Measured properties

Experiments find that SrFe12O19 (P63/mmc, M-type hexagonal) has a Curie temperature of 732 K.
Experiment gives Fe0.70Ti0.30 (approximate) a Curie temperature of 380 K.
Experiment gives ZrFe2 (Fd-3m, MgCu2 type) a Curie temperature of 588 K.
Experiments find that Pr0.5Dy0.5Fe9 (P6/mmm, CaCu5 type, nanostructured, ball milled and annealed at 600 C) has a Curie temperature of 341 K.